Reported measurements

KCo(NH3)2(NO2)4 (orthorhombic) | experimental | density 2.1 g/cm³
YB(OH)4CO3 (Pbca, moydite-(Y), calculated from X-ray cell) | experimental | density 3 g/cm³
Ni (polycrystal, annealed, 99.99% Ni, from specific gravity) | experimental | density 8.9 g/cm³
I (initial density of shock-compression sample) | experimental | density 4.9 g/cm³